Experimental results

- CdSiO3: heat capacity (lab-measured) 88.6 J/(mol K)